Reported measurements

When K0.95Li0.05Ta0.48Nb0.52O3 (at 633 nm, tetragonal, in the basal plane, 298 K) is measured, the refractive index is 2.3.
Researchers measured CaMn4Si5O14(OH)2(H2O) (at 589 nm, santaclaraite, single value given for triclinic crystal) and found that its refractive index is 1.7.
Researchers measured MgSeO4(H2O)6 (C2/c, at 589 nm, middle principal value) and found that its refractive index is 1.5.
When BeF2 (amorphous, at 589 nm, glass) is measured, the refractive index is 1.3.